Reported measurements

By experiment, one obtains for ZnS (phosphor host, Ag or Cu activated) a band gap of 3.8 eV.
By experiment, one obtains for Al2O3 (film, as-deposited ALD film on (100) Si, photoconductivity threshold, 298 K) a band gap of 6.2 eV.
By experiment, one obtains for Cu2S (p-type degenerate) a band gap of 1.2 eV.
Measurements on Al2O3 yield a band gap of 8.7 eV.
Measurements on Ca5In2Sb6 (orthorhombic) yield a band gap of 0.6 eV.
Measurements on Ga0.2In0.8P (direct, absorption, 300 K) yield a band gap of 1.5 eV.
By experiment, one obtains for Cu2ZnSnSe4 (I-4, direct) a band gap of 1.0 eV.
Measurements on In0.91Al0.09N (P63mc, film, wurtzite, corrected to zero carrier density (Burstein-Moss shift and renormalization), spectroscopic ellipsometry, 295 K) yield a band gap of 0.9 eV.
By experiment, one obtains for NaCl a band gap of 8.8 eV.
By experiment, one obtains for Sb2S3 (direct, 300 K) a band gap of 1.6 eV.
Measurements on Bi5FeTi3O15 (Aurivillius, nanostructured, hydrothermal) yield a band gap of 2.1 eV.
By experiment, one obtains for Bi2Se3 (bulk gap, approximate) a band gap of 0.3 eV.
Measurements on Ta2O5 (amorphous, film, mobility gap, anodic oxide film, approximate) yield a band gap of 4.0 eV.
By experiment, one obtains for Tl4SnS4 a band gap of 2.0 eV.
By experiment, one obtains for CuInSe2 (film, selenized electrodeposited Cu-In layers) a band gap of 1.0 eV.
By experiment, one obtains for B (thermal gap from intrinsic conduction, needle crystals, resistance versus temperature, 500 to 1000 K) a band gap of 1.2 eV.
By experiment, one obtains for In0.7Ga0.3As0.65P0.35 (LPE layer lattice-matched on InP) a band gap of 0.9 eV.
Measurements on Cu2ZnSnSe4 (direct, optical absorption, 300 K) yield a band gap of 1.0 eV.
Measurements on InP (ion-implanted) yield a band gap of 1.3 eV.
By experiment, one obtains for GaP (extrapolated to 0 K, optical measurements, 0 K) a band gap of 2.4 eV.
Measurements on C (Fd-3m, diamond, indirect) yield a band gap of 5.3 eV.
By experiment, one obtains for Ga0.14Al0.86As a band gap of 2.1 eV.
Measurements on HgGa2Se4 (I-4, defect chalcopyrite, 298 K) yield a band gap of 1.9 eV.
By experiment, one obtains for InP (gap at the Γ point) a band gap of 1.4 eV.
By experiment, one obtains for In2O3 (bcc, indirect, 300 K) a band gap of 2.6 eV.
Measurements on SiC (α (wurtzite), indirect) yield a band gap of 3.3 eV.
By experiment, one obtains for SiO2 (amorphous, film) a band gap of 8.1 eV.
By experiment, one obtains for ZnTe (direct) a band gap of 2.4 eV.
Measurements on AlP (F-43m, sphalerite, 298 K) yield a band gap of 2.5 eV.
Measurements on In2O3 (indirect) yield a band gap of 2.6 eV.
By experiment, one obtains for SrS (Fm-3m, halite, 298 K) a band gap of 4.1 eV.
Measurements on HgO yield a band gap of 2.5 eV.